Experimental results

compound, source, band gap [eV]
PbBiO2Br, measured, 2.47
"SiC (R3m, 15R, indirect, exciton energy gap, free-exciton binding energy not added, low temperature, optical absorption and luminescence)", measured, 2.99
"In0.72Ga0.28As0.61P0.39 (direct, 300 K)", measured, 0.95
GaSe (298 K), measured, 2.02
"C (Fd-3m, diamond, 0 K)", measured, 5.3
"Bi2S3 (Pnma, orthorhombic, indirect)", measured, 1.26
"AgInTe2 (thermal gap, 300 K)", measured, 0.95
(Cu0.5Ag0.5)2ZnSnSe4, measured, 1.24
"PdPAs (ceramic, thermal gap, from data above 550 K, resistivity vs temperature)", measured, 0.45
ZnTe (77 K), measured, 2.38
Al2O3 (along c), measured, 8.8
"AgAlO2 (β, orthorhombic)", measured, 2.95
KSb (P21/c), measured, 0.9
"ZnTe (F-43m, zinc blende, 300 K)", measured, 2.35
"CdIn2Se4 (from electrical measurements, electrical measurements)", measured, 1.45
"Ru2Ge3 (polycrystal, high-temperature modification, thermal gap, from intrinsic resistivity, resistivity vs temperature, 800 to 1100 K)", measured, 0.34
Si (near room temperature), measured, 1.12
"Fe2O3 (ceramic, α, thermal gap from intrinsic conduction above 1000 °C, approximate, high-temperature electrical conductivity)", measured, 2.0
"CuInSe2 (slightly Cu-poor, about 23% Cu, 300 K)", measured, 1.01
KCl, measured, 8.69
La2O3 (hexagonal), measured, 5.5
"Se (amorphous, 300 K)", measured, 2.3
Ge7SnSb2Te7Se4 (crystalline state), measured, 0.62
"ZnTe (F-43m, direct)", measured, 2.39